Reported measurements

| compound | density [g/cm³], measured |
|---|---|
| Ag4Pb4Sb12S24 (andorite IV (quatrandorite), monoclinic, calculated from X-ray cell) | 5.403 |
| Au1.05Cd0.95 | 14.11 |